The band gap is 0 eV for SbSn and 0 eV for niobium-tin (Nb₃Sn).